Some typical values of the band gap are 2.62 eV for Rb3Bi2Br9, 0 eV for Re24Ti5, 0 eV for Mo3Re, 0.13 eV for ReSi2, 0 eV for Re2Sc, 0 eV for ReSi, 1.7 eV for Re6S8Br2, 0 eV for Ta2Re3, 0 eV for HfRe2 and 1.58 eV for Re6Se8Cl2.